Some typical values of the bandgap are 1.87 eV for CuAlGaO4 and 0 eV for Zr2Al.